| composition | density [g/cm³], lab-measured |
|---|---|
| CaSb10O10S6 (C2/c, sarabauite, calculated from X-ray cell) | 4.99 |
| SrZrO3 (tetragonal perovskite, theoretical density, 1173 K) | 5.3 |
| FeAsO4(H2O)2 (Pbca, scorodite) | 3.27 |
| ZnF2(H2O)4 | 2.255 |
| ZrC (Fm-3m, B1, calculated X-ray density) | 6.56 |
| FeTiH1.93 (298 K) | 5.47 |
| Ba(Cu0.5W0.5)O3 (perovskite-type) | 7.676 |
| FeO (298 K) | 5.7 |
| SrCO3 (Pnma, strontianite) | 3.8 |
| AgNbO3 (perovskite type) | 6.782 |
| MoSi2 | 6.25 |
| ZrSiO4 (tetragonal, 298 K) | 4.6 |
| Ca5(SiO4)2CO3 (P21/c, paraspurrite, measured specific gravity) | 3 |
| TiSi2 | 4.043 |
| Li2CO3 (C2/c, zabuyelite) | 2.1 |
| HgS (cinnabar) | 8.13 |
| Al (commercial purity 1100-O, annealed) | 2.71 |
| Fe3C (cementite) | 7.694 |
| LiAlSiO4 (R-3, eucryptite, calculated from X-ray cell) | 2.661 |
| Al2O3 (corundum, 298 K) | 4.022 |
| FeAlPO4(OH)2(H2O) (childrenite, pure Fe end member) | 3.2 |
| Na2Ti3O7 | 3.507 |
| BeI2 (calculated (X-ray) density) | 4.36 |
| Pb9Te2O13(OH)(NO3)3 (tetragonal, calculated from X-ray cell) | 7.153 |